Reported measurements

NH4H2AsO4 (clamped, along a) | measured | static permittivity 74
Al2O3 (R-3c, corundum, in the basal plane, 293 K) | measured | static permittivity 9.35